composition, source, resistivity [μΩ cm]
"HfB2 (P6/mmm, C32)", experimental, 15.8
"MoB2 (probably sintered sample, 298 K)", experimental, 30
"Pb2Ru2O7 (Fd-3m, pyrochlore, nominal, oxygen content 7-x, 300 K)", experimental, 500
"Be (hexagonal, along c, 273 K)", experimental, 3.58
Na (78.2 K), experimental, 0.76
Al (293 K), experimental, 2.62
Ni0.7795Fe0.1489Cu0.0468Mo0.0248, experimental, 58
"Bi (conductivity, 291 K)", experimental, 116
"MgZn5 (polycrystal, electrical conductivity, deformed sample, 673 K)", experimental, 37.453
"Ga (conductivity, 298 K)", experimental, 15.2
"K (recommended, from liquid resistivity and measured resistance ratio, 273 K)", experimental, 6.38
Ag (77 K), experimental, 0.27
VB2 (1300 K), experimental, 70.8
Sn (453 K), experimental, 19.7
"YBa2Cu3O7 (conductivity, untwinned crystal, along a, 298 K)", experimental, 185
Zn (along c), experimental, 6.19